Measured properties

Te (at 14000 nm, in the basal plane, 293 K) was studied experimentally, and its refractive index equals 4.78. Ca2Fe5Si8O22(OH)2 (C2/m, at 589 nm, ferrotremolite, greatest principal value) was studied experimentally, and its refractive index equals 1.693. As measured, MgCl2(H2O)6 (C2/m, at 589 nm, greatest principal value) is found to have a refractive index of 1.518. PbTiO3 (tetragonal, in the basal plane, 293 K) was studied experimentally, and its refractive index equals 2.5715. As measured, NaCl (Fm-3m, at 643.8 nm, rock salt, 291 K) is found to have a refractive index of 1.5412. As measured, SbTaO4 (at 589 nm, stibiotantalite, least principal value) is found to have a refractive index of 2.39. As measured, CaCO3 (R-3c, at 547 nm, calcite, along c, 173 K) is found to have a refractive index of 1.487. As measured, Pb5(CrO4)2(PO4)2(H2O) (P21/m, at 589 nm, embreyite, least principal value) is found to have a refractive index of 2.2.